Experiment gives Bi (initial density of shock-wave samples) a density of 9.817 g/cm³.